Reported measurements

Ta | lab-measured | vacancy formation energy 2.8 eV